B (β-rhombohedral, 293 K) | measured | density 2340 kg/m³
VI3 (hexagonal) | measured | density 5140 kg/m³
UO2 (theoretical density, 298 K) | measured | density 11000 kg/m³
Be (continuous fibre) | measured | density 1830 kg/m³
Fe (293 K) | measured | density 7900 kg/m³
Pb8Mn(Si2O7)3 (R-3c, barysilite) | measured | density 6720 kg/m³
Cr (whisker) | measured | density 7200 kg/m³
Pt (1400 K) | measured | density 20700 kg/m³
Al2O3 (373 K) | measured | density 3900 kg/m³
Ar (solid) | measured | density 1640 kg/m³
SiO2 (amorphous, quartz glass) | measured | density 2200 kg/m³
Al | measured | density 2700 kg/m³
UO2 (theoretical (fully dense)) | measured | density 11000 kg/m³
CaSO4(H2O)2 (natural) | measured | density 2320 kg/m³
U | measured | density 19100 kg/m³
Sn (cast, approximate, 293 K) | measured | density 7300 kg/m³